Values from experiment

As measured, NaFe3(SO4)2(OH)6 (R-3m, jarosite) is found to have a Néel temperature of 61 K.
CoCO3 (canted, weak ferromagnet) was studied experimentally, and its Néel temperature equals 18.1 K.
As measured, Ce3PdIn11 (P4/mmm, lower of two successive antiferromagnetic transitions) is found to have a Néel temperature of 1.53 K.
KNiF3 was studied experimentally, and its Néel temperature equals 246 K.
As measured, FeO(OH) (β (akaganeite)) is found to have a Néel temperature of 295 K.
UPt3 (hcp) was studied experimentally, and its Néel temperature equals 5 K.
YBa2(Cu0.94Fe0.06)3O7.2 (ordering of Fe on Cu(1) sites, approximate) was studied experimentally, and its Néel temperature equals 18 K.
As measured, NaCoF3 (approximate) is found to have a Néel temperature of 74 K.
As measured, CsNiF3 (P63/mmc) is found to have a Néel temperature of 2.665 K.
Dy3Ga5O12 was studied experimentally, and its Néel temperature equals 0.37 K.
As measured, NaNdMnWO6 (P21) is found to have a Néel temperature of 11 K.
As measured, Ta2Mn4O9 (powder) is found to have a Néel temperature of 103 K.
V3Se4 was studied experimentally, and its Néel temperature equals 18 K.
As measured, CaCo2P2 (I4/mmm, powder, ThCr2Si2 type, approximate value) is found to have a Néel temperature of 80 K.
MnZn3 (α', approximate) was studied experimentally, and its Néel temperature equals 155 K.
As measured, CeRh0.35Pd0.65Sn (P-62m, polycrystal, ZrNiAl type) is found to have a Néel temperature of 1.5 K.
As measured, MnS0.98 (α) is found to have a Néel temperature of 154 K.
As measured, UAs2 (P4/nmm, ZrSiS type) is found to have a Néel temperature of 273 K.
HoAu2In (Fm-3m, L2_1 (Heusler)) was studied experimentally, and its Néel temperature equals 2.6 K.
UCo2Si2 (I4/mmm, ThCr2Si2 type) was studied experimentally, and its Néel temperature equals 90 K.
As measured, Fe0.3965Co0.6035Cl2 is found to have a Néel temperature of 20.1 K.
MnBi4Te7 (P-3m1) was studied experimentally, and its Néel temperature equals 13 K.
As measured, NaCa2Ni2V3O12 (Ia-3d, garnet) is found to have a Néel temperature of 8.9 K.
As measured, Dy (P63/mmc, hcp, onset of helical order) is found to have a Néel temperature of 179 K.